- RbMnO4 (283.55 K): density (experimental) 3.235 g/cm³
- MnBr2(H2O)2 (C2/m, CoCl2·2H2O type, monoclinic, 298 K): density (experimental) 3.102 g/cm³
- Ge (Fd-3m, diamond cubic, solid at melting point, 1210 K): density (experimental) 5.22 g/cm³
- Am (P63/mmc, dhcp, 298 K): density (experimental) 13.61 g/cm³
- NiSi (Pnma, orthorhombic, calculated from X-ray lattice constants): density (experimental) 5.97 g/cm³
- TlI (Pm-3m, cubic, calculated from crystal structure): density (experimental) 7.45 g/cm³
- Na7K3Mg2(SO4)6(NO3)2(H2O)6 (R-3, humberstonite): density (experimental) 2.252 g/cm³
- NiTi (Nitinol 55, 55 wt% Ni, 296 K): density (experimental) 6.5 g/cm³
- PbTe5O11 (monoclinic, calculated from X-ray cell): density (experimental) 6.34 g/cm³
- TiO2 (Pbca, brookite, specific gravity): density (experimental) 4.1 g/cm³
- Na2CaMg5Si8O22(OH)2 (C2/m, richterite): density (experimental) 3 g/cm³
- HoH2 (Fm-3m, fluorite): density (experimental) 8.04 g/cm³
- MgSO4(H2O) (kieserite, monoclinic): density (experimental) 2.58 g/cm³
- Mg (polycrystal, extruded, 99.9% purity): density (experimental) 1.738 g/cm³
- Ca2SiO4 (P21/c, larnite, β, 298 K): density (experimental) 3.338 g/cm³
- SrCl2 (288 to 298 K): density (experimental) 3.05 g/cm³
- LiB3O5 (Pna21): density (experimental) 2.478 g/cm³
- Se (amorphous, black vitreous): density (experimental) 4.28 g/cm³
- Ca2Al(PO4)2OH (bearthite, monoclinic, calculated from X-ray cell): density (experimental) 3.25 g/cm³
- MgCO3 (R-3c, magnesite): density (experimental) 2.958 g/cm³
- ZnPS3 (monoclinic, calculated from X-ray cell): density (experimental) 3.24 g/cm³
- KClO3 (monoclinic, given as specific gravity): density (experimental) 2.32 g/cm³
- Ni2Si (Pnma, δ, C23): density (experimental) 7.405 g/cm³
- Ca3N2 (Ia-3, Tl2O3 type): density (experimental) 2.63 g/cm³
- Tm (P63/mmc, hcp): density (experimental) 9.346 g/cm³
- Al2Si2O7(H2O)4: density (experimental) 2.1 g/cm³
- Pr (dhcp, 297 K): density (experimental) 6.773 g/cm³
- MgMoO4(H2O)5 (P-1, triclinic): density (experimental) 2.29 g/cm³
- LaMnO3 (R-3c, polycrystal, trigonal R-3c): density (experimental) 6.785 g/cm³
- Mg3N2: density (experimental) 2.7 g/cm³
- Y2O3 (Ia-3, D5_3): density (experimental) 5.01 g/cm³
- GaTe (738 K): density (experimental) 5.372 g/cm³